Measurements on C (Fd-3m, diamond, wavelength not stated in table, 298 K) yield a refractive index of 2.4. By experiment, one obtains for As2S3 (amorphous, at 10600 nm) a refractive index of 2.3. By experiment, one obtains for Sr0.61Ba0.39Nb2O6 (along c) a refractive index of 2.3. By experiment, one obtains for MgAl2O4 (Fd-3m, at 589 nm, spinel) a refractive index of 1.7.